Q: What Vickers hardness has been measured for Si3N4 (ceramic)?
A: 1500 kgf/mm².

Task: give the experimental result for NbC.
Answer: Vickers hardness 1800 kgf/mm²

Q: What Vickers hardness has been measured for W (polycrystal, HV30, 1073 K)?
A: 190 kgf/mm².

Task: give the experimental result for Al2O3 (ceramic).
Answer: Vickers hardness 1560 kgf/mm²